Values from experiment

[measured] NdRhGe (Pnma, TiNiSi type): magnetic order = antiferromagnetic